Laboratory data

Researchers measured SbSI (small AC field, along b, 298 K) and found that its static permittivity is 25.
When Ba3La2Ti2NbTaO15 (ceramic, at microwave frequency) is measured, the static permittivity is 46.5.